{"formula": "Ho7CoI12 (R-3, powder)", "source": "experimental", "unit cell": "a = 15.452 Å, c = 10.407 Å"}
{"formula": "PbFe12O19 (P63/mmc, magnetoplumbite, along a)", "source": "experimental", "unit cell": "a = 5.889 Å"}
{"formula": "CsO2 (I4/mmm, C11a)", "source": "experimental", "unit cell": "a = 4.462 Å, c = 7.326 Å"}
{"formula": "MnO (rock salt)", "source": "experimental", "unit cell": "a = 4.444 Å"}
{"formula": "Ni1.70Ge (P63/mmc, Ni2In type)", "source": "experimental", "unit cell": "a = 3.92 Å, c = 5.046 Å"}
{"formula": "UGa5Rh (P4/mmm, HoGa5Co type)", "source": "experimental", "unit cell": "a = 4.299 Å, c = 6.8 Å"}
{"formula": "KCdCl3 (orthorhombic)", "source": "experimental", "unit cell": "a = 14.56 Å, b = 8.78 Å, c = 3.99 Å"}
{"formula": "FeWN2 (P-31c, powder, hexagonal)", "source": "experimental", "unit cell": "a = 2.872 Å, c = 10.973 Å"}
{"formula": "K3Y(SO4)3 (powder, structure type 2, monoclinic)", "source": "experimental", "unit cell": "a = 9.25 Å, b = 14.74 Å, c = 9.02 Å"}
{"formula": "UNiAl (P-62m, Fe2P type, along c)", "source": "experimental", "unit cell": "c = 4.035 Å"}
{"formula": "Pr0.1Eu0.9Ba2Cu3O7", "source": "experimental", "unit cell": "a = 3.86 Å, b = 3.88 Å, c = 11.76 Å"}
{"formula": "AlP", "source": "experimental", "unit cell": "a = 5.43 Å"}
{"formula": "YbGaMgO4 (R-3m, (1,1)-type)", "source": "experimental", "unit cell": "a = 3.399 Å"}
{"formula": "Mg1.06Fe5.94O9 (monoclinic C2/m, Fe7O9 type, 298 K)", "source": "experimental", "unit cell": "a = 9.69 Å, b = 2.894 Å, c = 11.44 Å"}
{"formula": "LaAlO3 (rhombohedral, hexagonal axes)", "source": "experimental", "unit cell": "a = 5.364 Å, c = 13.11 Å"}
{"formula": "TlDySe2 (R-3m, α-NaFeO2 type)", "source": "experimental", "unit cell": "a = 4.19 Å"}